Experimental results

[lab-measured] AlN (typical value): Young's modulus = 350 GPa
[lab-measured] Cu0.7Zn0.3 (yellow brass, nominal 70 Cu 30 Zn): Young's modulus = 104 GPa
[lab-measured] Y2O3 (ceramic): Young's modulus = 174 GPa
[lab-measured] W ((100) face, in-plane modulus, from elastic compliances, along [100]): Young's modulus = 395 GPa
[lab-measured] Be (polycrystal, wire): Young's modulus = 303 GPa
[lab-measured] Cu (isotropic aggregate, 293 K): Young's modulus = 130 GPa
[lab-measured] Zr (P63/mmc, hcp, commercially pure (unalloyed reactor grade and grade 702)): Young's modulus = 99.3 GPa
[lab-measured] Ni (soft): Young's modulus = 199.5 GPa